Measurements on MgFe2O4 (298 K) yield a saturation magnetisation of 0.14 T.
By experiment, one obtains for MgFe2O4 (Fd-3m, spinel, 293 K) a saturation magnetisation of 0.14 T.
Measurements on EuEr2Ga0.7Fe4.3O12 yield a saturation magnetisation of 0.025 T.
By experiment, one obtains for Fe (given as maximal induction) a saturation magnetisation of 2.1 T.
By experiment, one obtains for Ni (film, fcc, typical of evaporated or sputtered films) a saturation magnetisation of 0.5 T.
Measurements on Y3Ga1.1In0.48Fe3.42O12 (garnet, 293 K) yield a saturation magnetisation of 0.042 T.
By experiment, one obtains for Y2.9Ca0.1Fe4.2Ge0.1In0.7O12 (ceramic, garnet) a saturation magnetisation of 0.15 T.
By experiment, one obtains for Fe74Al4Ga2P12B4Si4 (amorphous) a saturation magnetisation of 1.1 T.